Task: give the experimental result for Fe3O4 (powder, magnetite, relative to alpha-Fe, octahedral B site, main component, for Fe, 298 K).
Answer: isomer shift 0.57 mm/s

Q: What isomer shift has been measured for SnBr2 (relative to alpha-Sn, for Sn)?
A: 2.1 mm/s.

Q: What isomer shift has been measured for Fe5C2 (χ (Hägg carbide), relative to Fe; site Fe_III, for Fe)?
A: 0.3 mm/s.

Q: What isomer shift has been measured for Dy2Fe23B3 (relative to alpha-Fe, 16c site, sample listed as amorphous, for Fe, 298 K)?
A: 0.038 mm/s.